Values from experiment

Ge (diffraction, 293 K) by measurement -> Debye temperature 290 K